| compound | core-level binding energy [eV], measured |
|---|---|
| Co (2p, metallic Co in binder of WC-10Co-4Cr coating, for Co) | 778.3 |
| Pt (4f7/2, for Pt) | 70.9 |
| Ce (3d3/2, for Ce) | 902.1 |
| WO3 (powder, 1s, W-O component, for O) | 530.4 |
| Er (4d, spin-orbit pair not separated, for Er) | 167.6 |
| BN (P63/mmc, hexagonal, N 2s, relative to Fermi level, for N) | 19.4 |
| H2SeO3 (3d5/2, for Se) | 59.2 |
| As (2p3/2, for As) | 1323.1 |